- ZnFe2O4 (Fd-3m, normal spinel, bulk, below 10 K): magnetic order (experimental) antiferromagnetic
- Sr4Ru3O10 (canted ferromagnet, moments mainly along c): magnetic order (experimental) ferromagnetic
- Mn3GaN (antiperovskite, triangular non-collinear): magnetic order (experimental) antiferromagnetic
- Pr0.55Sr0.45MnO3 (metallic): magnetic order (experimental) ferromagnetic
- FeOOH (feroxyhyte (δ')): magnetic order (experimental) ferrimagnetic
- Tb (at low temperature): magnetic order (experimental) ferromagnetic
- PbCuSO4(OH)2 (incommensurate helical, 1.7 K): magnetic order (experimental) antiferromagnetic
- PrCu3Fe4O12 (Im-3, A-site-ordered quadruple perovskite): magnetic order (experimental) antiferromagnetic